Reported measurements

In the laboratory, BaF2 shows a Frenkel pair formation energy of 44 kcal/mol.